Experimental results

compound & method & thermal conductivity [W/(m K)] \\
\hline
Zr (cladding metal, usually about 1% Hf) & experiment & 23.8 \\
AlN (ceramic, 5% Y2O3 sintering aid, sintered 5 GPa 1400 C) & experiment & 45.6 \\
CaCO3 (R-3c, calcite, in the basal plane, 273 K) & experiment & 4.6 \\
LiF (300 K) & experiment & 14 \\
Ni (473 K) & experiment & 73.3 \\
ThO2 (sample density 9.11 g/cm3, 2000 K) & experiment & 2.5 \\
CrB2 (P6/mmm, AlB2 type) & experiment & 20.5 \\
Ba8Ga15.65Cu0.125Sn30.25 (I-43m, clathrate-VIII, n-type, 298 K) & experiment & 0.7 \\
CeO2 (ceramic, not fully dense, bulk density 6.20 g/cm3, 422 K) & experiment & 9 \\
Zr0.99Y0.01W2O8 (298 K) & experiment & 0.65 \\
Fe (811 K) & experiment & 41.5 \\
TiO2 (P42/mnm, rutile, in the basal plane, 5 K) & experiment & 265 \\
Ni (800 K) & experiment & 67 \\
Al2O3 (ceramic, 99.5% alumina, commercial grade, 373 K) & experiment & 27.2 \\
AlN (ceramic, pressureless sintered, purity >99.8 wt%, 300 K) & experiment & 260 \\
C (monolayer, graphene, encased in SiO2, in the basal plane) & experiment & 160 \\
Li (100 K) & experiment & 105 \\
Ag (973 K) & experiment & 377 \\
Pt (298 K) & experiment & 72.6 \\
MgAl2O4 (ceramic, spinel, 1273 K) & experiment & 6 \\
CoSb3 (skutterudite, 298 K) & experiment & 8.7 \\
TiC (Fm-3m, ceramic, rock salt, 373 K) & experiment & 25.1 \\
Ni (77 K) & experiment & 195 \\
MgO (cubic, 573 K) & experiment & 20.1 \\